Measured properties

## La2O3
Measured results
standard entropy: 29 cal/(mol K)

## AlSb (ZnS type, 298 K)
Measured results
standard entropy: 16 cal/(mol K)

## HBO2 (298 K)
Measured results
standard entropy: 9 cal/(mol K)

## Pr (298.15 K)
Measured results
standard entropy: 17 cal/(mol K)

## Pb4SO7 (298 K)
Measured results
standard entropy: 81 cal/(mol K)

## K2Si2O5 (γ, 298 K)
Measured results
standard entropy: 44 cal/(mol K)

## Ca2Al2SiO7 (gehlenite)
Measured results
standard entropy: 48 cal/(mol K)

## PbWO4 (stolzite, tetragonal, 298 K)
Measured results
standard entropy: 40 cal/(mol K)